potassium bromide (KBr)
Band gap: 7.4 eV

K2CsSb
Band gap: 1.0 eV